For silver sulphite (Ag2SO3), the energy gap is about 3.31 eV.

The valence and conduction bands of thulium(III) sulfide are separated by 2.43 eV.